GaP (3.8e+16 carriers per cm³, acceptor, thermal, compensating donors 2.0e16 cm-3, for C) | measured | defect level above the valence band 45 meV
SiC (P63mc, 6H, acceptor, for Al) | measured | defect level above the valence band 190 meV